Laboratory data

| composition | linear thermal expansion coefficient [10⁻⁶/K], experimental |
|---|---|
| Be (923 K) | 21 |
| MgAl2O4 (ceramic, spinel, 298 to 1773 K) | 10 |
| Pu (P21/m, polycrystal, α, simple monoclinic, 100 K) | 27 |
| Zn (polycrystal, rolled sheet, approximate value, along perpendicular to rolling direction) | 20 |
| As8Se92 (amorphous) | 34 |
| Mn0.055Ag0.945 (673 K) | 23 |
| NaBr | 42 |
| Ca (fcc) | 22 |
| BN (hexagonal, graphite-like, in the basal plane, 293 K) | -2.8 |
| Y (in the basal plane, 297 K) | 6 |
| Ir (273 to 373 K) | 6.5 |
| La0.7Sr0.3MnO3 | 12 |